Reported measurements

[measured] Ho2S(SiO4) (orthorhombic, from X-ray lattice parameters): density = 6.77 g/cm³
[measured] NaMg3Al6(BO3)3Si6O18(OH)4 (dravite tourmaline): density = 3.06 g/cm³
[measured] Ag2SO4 (Fddd, orthorhombic): density = 5.45 g/cm³
[measured] Ni3Si (Pm-3m, Cu3Au type): density = 7.905 g/cm³
[measured] Ag0.63Ce3S2.63Cl0.37(SiS4) (hexagonal, calculated from X-ray cell): density = 4.676 g/cm³
[measured] Ac (Fm-3m, fcc, 293 K): density = 10 g/cm³
[measured] Pt0.9493Ir0.0507 (polycrystal, annealed): density = 21.49 g/cm³
[measured] Ag5.94Pb13.74Sb20.84S48 (fizélyite, monoclinic, calculated from X-ray cell): density = 5.644 g/cm³
[measured] Nb2N (hexagonal close-packed): density = 8.08 g/cm³
[measured] NaBr(H2O)2 (given as specific gravity): density = 2.176 g/cm³
[measured] KAl2BSi3O10(OH)2 (C2/m, boromuscovite-1M, calculated from X-ray cell): density = 2.9 g/cm³
[measured] W (fibre or wire, from specific gravity): density = 19.3 g/cm³
[measured] As (amorphous, black amorphous): density = 4.7 g/cm³
[measured] SiO2 (C2/c, coesite, 298 K): density = 2.92 g/cm³
[measured] Al2O3 (polycrystal, α, fibre): density = 3.9 g/cm³
[measured] Ca2P2O7 (288 to 298 K): density = 3.09 g/cm³
[measured] K2SnO3 (Pnma, X-ray density): density = 3.83 g/cm³
[measured] Bi2TeS (P-3m1, ingodite, from X-ray cell): density = 7.98 g/cm³
[measured] Hg5Ga2Te8 (F-43m, sphalerite type): density = 7.3305 g/cm³
[measured] Au (296.5 K): density = 19.283 g/cm³
[measured] Cu2O (298 K): density = 6.04 g/cm³
[measured] Pd80Si20 (amorphous): density = 10.25 g/cm³
[measured] Al2Si2O5(OH)4 (kaolinite): density = 2.615 g/cm³
[measured] AgPb9Sb8.8As4.2S29 (monoclinic, calculated from X-ray cell): density = 5.51 g/cm³